Measured properties

Measurements on S (yellow sulfur) yield a density of 2.07 g/cm³.